## Al2O3 (ceramic, at 1 MHz, 99% alumina ceramic)
Lab-measured results
static permittivity: 9.3

## LiCl
Lab-measured results
static permittivity: 12